Reported measurements

composition	unit cell (experimental)
CeRuSn3 (Pm-3n, polycrystal, Pr3Rh4Sn13 type)	a = 9.73 Å
CaFe2O4 (Pnam setting, second of three reports)	a = 9.16 Å, b = 10.67 Å, c = 3.012 Å
CaMg4Al5B3Si6O27(OH)4 (tourmaline)	a = 15.86 Å, c = 7.19 Å
Zn3P2 (Fm-3m, β, cubic, 1153 K)	a = 5.82 Å
Yb(OH)3 (P63/m, Y(OH)3 type)	a = 6.22 Å, c = 3.5 Å
YNi4B (P6/mmm, 298 K)	c = 6.948 Å
NaBrO3 (P213)	a = 6.706 Å
CuIn5Se8 (film, sphalerite cell, spray-pyrolysed)	a = 5.8 Å
PbMn0.5Nb0.5O3 (powder, perovskite, pseudocubic cell, 298 K)	a = 4.004 Å
CaI2 (P-3m1, CdI2 type)	c = 6.976 Å
Tl0.22Co4Sb12 (Im-3, skutterudite)	a = 9.056 Å
V (Im-3m, bcc, 293 K)	a = 3.027 Å